Values from experiment

| composition | melting point [°C], measured |
|---|---|
| La3Ga5SiO14 | 1470 |
| SbF3 | 280 |
| KBr (fcc) | 734 |
| CaAl2Si2O8 (lime feldspar) | 1550 |
| NOCl (solid) | -59.7 |
| S2N2 | 23 |
| Ca3TaGa3Si2O14 (catangasite) | 1350 |
| Ag0.497Pd0.503 | 1350 |